When HoNi2B2C (I4/mmm) is measured, the magnetic order is antiferromagnetic.
Researchers measured Ba3Fe2MoO9 (hexagonal perovskite) and found that its magnetic order is antiferromagnetic.